Reported measurements

composition, source, elastic constant C11 [GPa]
"CoSO4(H2O)7 (monoclinic, monoclinic, unique axis along z)", measured, 33.5
TiC, measured, 514.5
Cu (298 K), measured, 169.6
Si (300 K), measured, 166
"Sn (tetragonal, 293 K)", measured, 73.5
NaCl, measured, 48.99
(ZrO2)0.879(Y2O3)0.121 (cubic), measured, 405.1
KH2PO4 (tetragonal), measured, 71